CeMg₂ is metallic, so its forbidden gap is 0 eV.

Mg₂Cu is a metallic conductor, and has no forbidden gap.

LaMg0.6667Ta0.3333O3 is a wide-gap material. Its forbidden gap is 4.6 eV.

Cd₃Mg is a metal (Eg = 0 eV).